Reported measurements

According to lab measurements, Sr (α, cubic, 293 K) has a density of 2.63 g/cm³.
According to lab measurements, Cu3Se2 (umangite, tetragonal, natural mineral, 298 K) has a density of 6.604 g/cm³.
According to lab measurements, (UO2)3(SO4)2(OH)2(H2O)8 (zippeite, monoclinic) has a density of 3.66 g/cm³.
In the laboratory, Bi (trigonal, 298 K) shows a density of 9.75 g/cm³.